[experimental] SbPO4 (P21/m, shortest of the P-O bonds, for P-O): bond length = 1.507 Å